Measured properties

CaS (cubic) | lab-measured | standard entropy 56 J/(mol K)
Mn (alpha, 298 K) | lab-measured | standard entropy 32 J/(mol K)
Li3AlF6 (rhomb, 298 K) | lab-measured | standard entropy 187.9 J/(mol K)
Fe2O3 (α, hematite, 298 K) | lab-measured | standard entropy 89.9 J/(mol K)
CaS (298 K) | lab-measured | standard entropy 56.48 J/(mol K)
CaGeO3 (triclinic, 298 K) | lab-measured | standard entropy 87.4 J/(mol K)
NaCN (298 K) | lab-measured | standard entropy 116 J/(mol K)
Fe2Si2O6 (Pbca, ferrosilite, 298 K) | lab-measured | standard entropy 191.8 J/(mol K)
K (298 K) | lab-measured | standard entropy 64.72 J/(mol K)
HgO (298 K) | lab-measured | standard entropy 70.27 J/(mol K)
Cu3TlS2 (298 K) | lab-measured | standard entropy 251.8 J/(mol K)
Ag2SO4 (298 K) | lab-measured | standard entropy 200 J/(mol K)
Ca2SiO4 (298 K) | lab-measured | standard entropy 128 J/(mol K)
KBr (298 K) | lab-measured | standard entropy 96.55 J/(mol K)
Cu2Sb (298 K) | lab-measured | standard entropy 126.4 J/(mol K)
CdO (298 K) | lab-measured | standard entropy 54.85 J/(mol K)
BaO (298 K) | lab-measured | standard entropy 70.4 J/(mol K)
LiI (298 K) | lab-measured | standard entropy 86.8 J/(mol K)
AgSCN (C2/c, 298 K) | lab-measured | standard entropy 131 J/(mol K)
ZnBr2 (298 K) | lab-measured | standard entropy 137.2 J/(mol K)
Ir (298.15 K) | lab-measured | standard entropy 35.505 J/(mol K)
S (monoclinic, 298 K) | lab-measured | standard entropy 32.9 J/(mol K)
BaSn3 (298 K) | lab-measured | standard entropy 188 J/(mol K)
MnTiO3 (298 K) | lab-measured | standard entropy 105.86 J/(mol K)
NiCO3 (298 K) | lab-measured | standard entropy 87.9 J/(mol K)
FeAs (westerveldite, 298.15 K) | lab-measured | standard entropy 62.5 J/(mol K)
Al2Ca (298 K) | lab-measured | standard entropy 85.4 J/(mol K)
RuSe2 (298 K) | lab-measured | standard entropy 80.8 J/(mol K)
Al2O3(H2O) (diaspore, 298 K) | lab-measured | standard entropy 70.7 J/(mol K)
NdOCl (298 K) | lab-measured | standard entropy 94.558 J/(mol K)
V3Ge (cubic, 298 K) | lab-measured | standard entropy 114.4 J/(mol K)
Nb (298 K) | lab-measured | standard entropy 36.5 J/(mol K)